Reported measurements

## LiNO2(H2O)
Measured results
melting point: 100 °C

## Co2TiO4
Measured results
melting point: 1580 °C

## BiF3 (cubic)
Measured results
melting point: 727 °C

## Tl
Measured results
melting point: 304 °C